Reported measurements

## Pb2Pd3 (plumbopalladinite, defect NiAs derivative)
Experimental results
unit cell: a = 4.47 Å, c = 5.72 Å

## KMnO4 (orthorhombic)
Experimental results
unit cell: a = 9.11 Å, b = 5.73 Å, c = 7.42 Å

## Na7H4Mn(IO6)3(H2O)17
Experimental results
unit cell: a = 16 Å, b = 19.57 Å, c = 10.29 Å

## RbSn2(PO4)3 (R-3, NASICON type, 298 K)
Experimental results
unit cell: a = 8.34 Å, c = 24.01 Å

## Au60.3Sn24.6Yb15.1 (2/1 approximant, Tsai-type)
Experimental results
unit cell: a = 24.28 Å

## BaNiF4 (powder, orthorhombic)
Experimental results
unit cell: a = 14.46 Å, b = 4.15 Å, c = 5.8 Å

## NiGe (orthorhombic)
Experimental results
unit cell: a = 5.38 Å, b = 3.43 Å, c = 5.81 Å

## ZnRh2O4 (Fd-3m, spinel)
Experimental results
unit cell: a = 8.51 Å

## TiNi (R phase)
Experimental results
unit cell: a = 7.38 Å, c = 5.32 Å

## CoAs3 (Im-3, skutterudite, 298 K)
Experimental results
unit cell: a = 8.21 Å

## NaMgF3 (GdFeO3 type)
Experimental results
unit cell: a = 5.35 Å, b = 5.47 Å, c = 7.65 Å

## CuGe2P3 (F-43m, E1, F-43m)
Experimental results
unit cell: a = 5.38 Å

## Pb3Bi2S6 (xilingolite)
Experimental results
unit cell: a = 13.51 Å, b = 4.09 Å, c = 20.65 Å

## ZnSO4 (orthorhombic)
Experimental results
unit cell: a = 8.58 Å, b = 6.73 Å, c = 4.77 Å

## Co1.45Cr1.55O4 (Fd-3m, powder, spinel, prepared at 450 C, grain size 500 A)
Experimental results
unit cell: a = 8.28 Å

## PrOs2 (P63/mmc, MgZn2 type)
Experimental results
unit cell: a = 5.37 Å, c = 8.95 Å